Values from experiment

By experiment, one obtains for CuSO4 (298 K) a standard entropy of 113.1 J/(mol K).
Measurements on NaCl (Fm-3m, B1, 298 K) yield a standard entropy of 72.1 J/(mol K).
By experiment, one obtains for Ca10(PO4)6(OH)2 (apatite, 298.15 K) a standard entropy of 780.7 J/(mol K).
Measurements on UO2.25 (U4O9 form stable below 348 K, 298.15 K) yield a standard entropy of 83.53 J/(mol K).
Measurements on VF4 (hexagonal, 298 K) yield a standard entropy of 121.3 J/(mol K).
By experiment, one obtains for AgI (hexagonal, 298 K) a standard entropy of 115 J/(mol K).
Measurements on Eu (298.15 K) yield a standard entropy of 77.82 J/(mol K).
Measurements on BeO (298 K) yield a standard entropy of 13.77 J/(mol K).
Measurements on TiSi2 (orthorhombic, 298 K) yield a standard entropy of 61.1 J/(mol K).
Measurements on Ba(IO3)2 (298 K) yield a standard entropy of 249 J/(mol K).
Measurements on UO3 (298 K) yield a standard entropy of 98.788 J/(mol K).
Measurements on Fe3C (Pnma, cementite, 298 K) yield a standard entropy of 107.5 J/(mol K).
Measurements on NaBr (298.15 K) yield a standard entropy of 86.82 J/(mol K).
Measurements on YbCl2 (orthorhombic) yield a standard entropy of 134 J/(mol K).
Measurements on TiN (osbornite, 298.15 K) yield a standard entropy of 30.33 J/(mol K).
By experiment, one obtains for CaAl2Si4O12(H2O)4 (laumontite, 298 K) a standard entropy of 485.8 J/(mol K).
Measurements on Sn (white, tetragonal, 298 K) yield a standard entropy of 51.4 J/(mol K).
By experiment, one obtains for In2O3 (cubic, 298.15 K) a standard entropy of 104.2 J/(mol K).
By experiment, one obtains for MnF2 (tetragonal, 298 K) a standard entropy of 93.3 J/(mol K).
By experiment, one obtains for NH4ScF4 (298 K) a standard entropy of 151 J/(mol K).
By experiment, one obtains for NaBF4 (orthorhombic, 298 K) a standard entropy of 145.3 J/(mol K).
Measurements on NbF5 (monoclinic, 298 K) yield a standard entropy of 157.3 J/(mol K).
By experiment, one obtains for B2O3 (amorphous, 298 K) a standard entropy of 77.82 J/(mol K).
By experiment, one obtains for BN (α, hexagonal) a standard entropy of 15 J/(mol K).
Measurements on BaO (298 K) yield a standard entropy of 70.338 J/(mol K).
By experiment, one obtains for KCN (Fm-3m, cubic, 298.15 K) a standard entropy of 127.78 J/(mol K).
By experiment, one obtains for LiOH(H2O) (298.15 K) a standard entropy of 71.21 J/(mol K).
By experiment, one obtains for Sr (298 K) a standard entropy of 52 J/(mol K).
Measurements on Co (α, 298.15 K) yield a standard entropy of 30.067 J/(mol K).
Measurements on C (graphite, 298 K) yield a standard entropy of 6 J/(mol K).
By experiment, one obtains for PbO (α, red, tetragonal, 298.15 K) a standard entropy of 66.53 J/(mol K).
By experiment, one obtains for HgO (red orthorhombic, 298 K) a standard entropy of 70.29 J/(mol K).